Values from experiment

Experiments find that SiC (constants of hexagonal form) has an elastic constant C12 of 92 GPa.

Experiments find that Fe has an elastic constant C12 of 146.5 GPa.

Experiment gives UCd11 an elastic constant C12 of 36 GPa.

Experiment gives Mg0.44Fe0.56O (magnesiowustite) an elastic constant C12 of 117 GPa.

Experiment gives RbI (Fm-3m, NaCl structure, adiabatic, 4.2 K) an elastic constant C12 of 3.6 GPa.

Experiments find that Ge (Fd-3m, diamond) has an elastic constant C12 of 49.23 GPa.

Experiments find that MgO has an elastic constant C12 of 95 GPa.

Experiment gives Mg (P63/mmc, Mg type (hcp)) an elastic constant C12 of 25.7 GPa.

Experiment gives BaSO4 (baryte) an elastic constant C12 of 47.9 GPa.

Experiments find that C (fcc-based) has an elastic constant C12 of 125 GPa.

Experiments find that LaF3 (trigonal, 298 K) has an elastic constant C12 of 88 GPa.

Experiments find that Fe (Im-3m, α, isothermal, 293 K) has an elastic constant C12 of 146.6 GPa.

Experiments find that NaCl (cubic, adiabatic, 298 K) has an elastic constant C12 of 12.8 GPa.

Experiments find that RbBr (80 K) has an elastic constant C12 of 4.74 GPa.

Experiment gives ZnTe (cubic) an elastic constant C12 of 40.7 GPa.

Experiment gives KNO3 (293 K) an elastic constant C12 of 13.4 GPa.

Experiment gives (NH4)2BeF4 (220 K) an elastic constant C12 of 13 GPa.

Experiment gives Si (Fd-3m, diamond, lightly doped, 300 K) an elastic constant C12 of 63.9 GPa.

Experiments find that NaCl (Fm-3m, rock-salt, 298 K) has an elastic constant C12 of 12.4 GPa.

Experiment gives PbMoO4 (293 K) an elastic constant C12 of 63.2 GPa.

Experiments find that NiZr2 (tetragonal, 293 K) has an elastic constant C12 of 128.2 GPa.

Experiment gives AgCl (300 K) an elastic constant C12 of 36.4 GPa.

Experiments find that Al (300 K) has an elastic constant C12 of 57.5 GPa.

Experiments find that ZrSiO4 (I41/amd, zircon, nonmetamict, 298 K) has an elastic constant C12 of 69.7 GPa.

Experiments find that RbI (240 K) has an elastic constant C12 of 3.58 GPa.

Experiment gives VC0.75 (film, 298 K) an elastic constant C12 of 92 GPa.

Experiments find that WC has an elastic constant C12 of 254 GPa.

Experiments find that Cu (fcc, listed beside 0 K calculations) has an elastic constant C12 of 122.5 GPa.

Experiments find that Ni3Al (cubic) has an elastic constant C12 of 148.6 GPa.

Experiments find that InAs (195 K) has an elastic constant C12 of 49.33 GPa.

Experiments find that Ge (Fd-3m, diamond, 77 K) has an elastic constant C12 of 49.21 GPa.

Experiment gives NH4Br (solid, 260 K) an elastic constant C12 of 7.63 GPa.